Laboratory data

| composition | refractive index, experimental |
|---|---|
| Ca4Fe2Si6O15(OH)6 (at 589 nm, tungusite, in the basal plane) | 1.568 |
| BeAl2O4 (at 589 nm, chrysoberyl, colorless natural crystal, least principal value) | 1.74 |
| As38.7Se61.3 (amorphous, infrared glass) | 2.79 |
| CuAl4(SO4)(OH)12(H2O)3 (at 589 nm, chalcoalumite, greatest principal value) | 1.532 |
| NaBeSi3O7(OH) (at 535 nm, eudidymite, greatest principal value) | 1.5534 |
| GaAs (long-wavelength limit, n infinity) | 3.3 |
| FeO(OH) (Pnma, at 589 nm, goethite, greatest principal value) | 2.4 |
| FeTeO3(OH)(H2O) (P21/c, at 589 nm, sonoraite, least principal value) | 2.018 |